Reported measurements

| compound | unit cell, measured |
|---|---|
| K2.9Ba4.9Si46 (Si46 clathrate) | a = 10.273 Å |
| CoSc (Pm-3m, CsCl type) | a = 3.16 Å |
| Gd5Si4 (powder, orthorhombic) | a = 7.486 Å, b = 14.746 Å, c = 7.75 Å |
| La0.8Ca0.2Cr0.84Co0.1Fe0.06O3 (powder, orthorhombic perovskite) | a = 5.507 Å, b = 7.784 Å, c = 5.507 Å |
| CaTlP3O9 | a = 7.471 Å, b = 12.52 Å, c = 9.913 Å |
| Pb10Bi3As3S19 (P6322, kirkiite, pseudohexagonal cell) | a = 8.69 Å, c = 26.06 Å |
| Fe2O3 (gamma, cubic spinel type) | a = 8.339 Å |
| FeS2 (Pa-3, pyrite) | a = 5.4 Å |
| BBr3 (P63, hexagonal) | a = 6.406 Å, c = 6.864 Å |
| Li2MnCl4 (Fd-3m, powder, inverse spinel) | a = 10.503 Å |
| PuSi (orthorhombic) | a = 7.936 Å, b = 3.851 Å, c = 5.734 Å |
| Ca2.59Na1.06K0.10Al6.29Si17.71O48(H2O)15.74 (epistilbite) | a = 9.08 Å, b = 17.74 Å, c = 10.25 Å |
| Ba2CaCuGa2F14 (BaMnGaF7 type) | a = 13.76 Å, b = 5.34 Å, c = 14.743 Å |
| Mn3.1Ge0.9 (I4/mmm, polycrystal, D0_22) | a = 3.816 Å, c = 7.261 Å |
| Cd2Ca (P63/mmc, MgZn2 type (C14)) | a = 5.98 Å, c = 9.64 Å |
| LaNiO3 (R-3c, rhombohedral, hexagonal axes) | a = 5.457 Å, c = 13.146 Å |
| Li2(NH4)4P6O18(H2O)4 | a = 9.429 Å, b = 15.824 Å, c = 7.931 Å |
| Ti3Al5 (P4/mbm, Ti3Ga5 type) | a = 11.293 Å, c = 4.038 Å |
| WB (β, orthorhombic) | a = 3.19 Å, b = 8.4 Å, c = 3.07 Å |
| LaNi9Mg2 (R-3m, PuNi3 type) | c = 23.875 Å |
| PdF4 (tetragonal cell, along c) | c = 5.835 Å |
| MnO (Fm-3m, rock salt, 298 K) | a = 4.426 Å |
| DyMg3 (Fm-3m, BiF3 type) | a = 7.267 Å |
| Gd5Si2Ge2 (β, monoclinic, P112_1/a setting, unique axis c, gamma = 93.190 deg, 298 K) | a = 7.581 Å, b = 14.802 Å, c = 7.78 Å |
| Pr2(SO4)3(H2O)8 (monoclinic) | a = 18.467 Å, b = 6.88 Å, c = 13.721 Å |
| Ag (298 K) | a = 4.087 Å |
| La0.67Ca0.33MnO3 (pseudo-cubic cell of orthorhombic bulk) | a = 3.868 Å |
| ReO3 (ReO3 type, simple cubic) | a = 3.742 Å |
| Nd1.11Fe4B4 (commensurate superstructure cell, 298 K) | c = 35.07 Å |
| Zn2Zr (cubic) | a = 7.396 Å |
| BeAl2O4 (chrysoberyl, Pmnb setting, 298 K) | a = 5.476 Å, b = 9.404 Å, c = 4.426 Å |
| NiIn (Pm-3m, δ, B2, phase stable above 760 C) | a = 3.06 Å |